Values from experiment

| compound | unit cell, experimental |
|---|---|
| Ca0.9Mg0.1CO3 (R-3c, calcite) | a = 4.941 Å, c = 16.854 Å |
| Zr3Hg (Pm-3n, A15) | a = 5.56 Å |
| LiDyS2 (Fm-3m, NaCl type, disordered cations) | a = 5.474 Å |
| MoC0.74 (Fm-3m, α-MoC1-x, NaCl-B1 type, splat cooled, about 42.5 at.% C) | a = 4.278 Å |
| K2ReCl6 (Fm-3m, K2PtCl6 type) | a = 9.843 Å |
| Ag4Pb12Fe4Sb20S48 (baiamareite, monoclinic) | a = 8.715 Å, b = 12.737 Å, c = 19.35 Å |
| Al2TiO5 (pseudobrookite, Cmcm setting, 793 K) | a = 3.582 Å, b = 9.472 Å, c = 9.726 Å |
| Sr3V2O7 (powder, Sr3Ti2O7 type) | a = 3.839 Å, c = 20.25 Å |